Experimental results

Task: give the experimental result for BaHgSnSe4 (calculated from X-ray cell).
Answer: density 5.9 g/cm³

Q: What density has been measured for ZrO2 (P21/c, baddeleyite, pigment, specific gravity)?
A: 5.7 g/cm³.

Task: give the experimental result for MnBr2(H2O)2 (C2/m, CoCl2·2H2O type, monoclinic, 298 K).
Answer: density 3.1 g/cm³

Q: What density has been measured for Ce (contains 0.08% Si)?
A: 6.8 g/cm³.

Task: give the experimental result for BaCrO4 (orthorhombic, 288 K).
Answer: density 4.5 g/cm³

Q: What density has been measured for CaMgSi2O6 (diopside, natural, 298 K)?
A: 3.3 g/cm³.

Q: What density has been measured for Gd3Fe28.4V0.6H6.9 (C2/m, powder)?
A: 7.8 g/cm³.

Q: What density has been measured for Ca3Al2(SiO4)3 (Ia-3d, grossular garnet)?
A: 3.6 g/cm³.